compound, source, elastic constant C12 [GPa]
"W (cubic, 298 K)", measured, 200
"GaSb (F-43m, ZnS type, adiabatic)", measured, 40.4
"Mg1.8Fe0.2SiO4 (olivine, isothermal, 298 K)", measured, 69.8
"Rb (Im-3m, bcc, extrapolated to 4.2 K from 78-170 K data, 4.2 K)", measured, 2.88
KF (300 K), measured, 14.6
"Al2O3 (R-3c, corundum, adiabatic)", measured, 163
Rb (78 K), measured, 2.73
RbCl (300 K), measured, 6.2
"GaN (P63mc, film, wurtzite, on sapphire)", measured, 135
"Zn (hexagonal, adiabatic, 298 K)", measured, 34.2
"AlN (P63mc, wurtzite)", measured, 135.6
CaF2, measured, 46.75
"(ZrO2)0.8212(Y2O3)0.1788 (cubic, 293 K)", measured, 110.8
"Si (Fd-3m, A4, adiabatic, 298 K)", measured, 63.94
"Mg (P63/mmc, hcp, 298 K)", measured, 25.6
"Au (Fm-3m, fcc, 298 K)", measured, 161
"Pb(Mg0.2333Nb0.4667Ti0.3)O3 (pseudo-tetragonal (4mm), poled along [001])", measured, 103
"NaCl (Fm-3m, rock-salt, 293 K)", measured, 12.3
CaMoO4 (293 K), measured, 64.8
"FeS2 (Pa-3, pyrite, 298 K)", measured, 33.6
"Ta (adiabatic, 300 K)", measured, 157.4
"SrMoO4 (tetragonal, 298 K)", measured, 62
"NaCl (Fm-3m, rocksalt, adiabatic, 80 K)", measured, 11.7
LiTaO3 (298 K), measured, 44